SnBr2 is a wide-gap material with a band gap of approximately 3.4 eV.

$E_g$(Cs2HgSn3Se8) = 1.96 eV.